[measured] (CuBr)Sr2Nb3O10 (P4/mmm, 298 K): unit cell = a = 3.911 Å, c = 16.021 Å
[measured] Am2(SO4)3(H2O)8: unit cell = a = 13.619 Å, b = 6.837 Å, c = 18.405 Å